Measured properties

NaAlSi2O6 (jadeite, 298 K) was studied experimentally, and its elastic constant C35 equals 28 GPa.